PtTa is metallic, so its bandgap is 0 eV.

Take the bandgap of LaTa₃O₉ to be around 3.87 eV.

Ditantalum silicide is a metallic conductor, and has no bandgap.

Tantalum digermanide (TaGe₂) has no bandgap: it is a metal.